What is the band gap of Na2Ga2SiS6? It is 3.93 eV. With a band gap of 0.81 eV, GaAs0.5Sb0.5 is a semiconductor.